CePd2In is a metallic conductor, and has no band gap.

Lithium indium telluride is known to have a band gap of approximately 1.5 eV.